GdF3 was studied experimentally, and its unit cell equals a = 6.571 Å, b = 6.985 Å, c = 4.393 Å.
CeO2 (Fm-3m, powder, fluorite) was studied experimentally, and its unit cell equals a = 5.408 Å.
Mn2GeTe4 (orthorhombic) was studied experimentally, and its unit cell equals b = 8.138 Å.
Li3GaAs2 (tetragonal) was studied experimentally, and its unit cell equals a = 11.96 Å.
As measured, Th (α) is found to have a unit cell of a = 5.084 Å.
As measured, Rh0.36Se0.64 (Pa-3, pyrite) is found to have a unit cell of a = 6.015 Å.
As measured, Dy2O3 (Ia-3, cubic C-type (bixbyite)) is found to have a unit cell of a = 10.665 Å.
NaNbO3 (P, orthorhombic, synthetic) was studied experimentally, and its unit cell equals a = 5.566 Å, b = 15.52 Å, c = 5.506 Å.
As measured, CeCu2Si2 (I4/mmm, polycrystal, ThCr2Si2 type, cast sample, <200 ppm Fe) is found to have a unit cell of a = 4.103 Å, c = 9.926 Å.
As measured, Yb2Cu2O5 (powder) is found to have a unit cell of a = 10.724 Å, b = 12.337 Å, c = 3.432 Å.
LaCu6 (monoclinic, low-temperature phase, below about 500 K) was studied experimentally, and its unit cell equals a = 5.143 Å, b = 10.204 Å, c = 8.144 Å.
As measured, Au (fcc, 298 K) is found to have a unit cell of a = 4.079 Å.
Rh2O3 (R-3c, corundum, low-temperature modification) was studied experimentally, and its unit cell equals a = 5.108 Å, c = 13.87 Å.
LaKMnMoO6 (polycrystal, orthorhombic double perovskite, 298 K) was studied experimentally, and its unit cell equals a = 10.437 Å, b = 9.972 Å, c = 13.07 Å.
PbTiS3 (tetragonal) was studied experimentally, and its unit cell equals a = 4.11 Å.
NaTiSe2 was studied experimentally, and its unit cell equals a = 3.695 Å.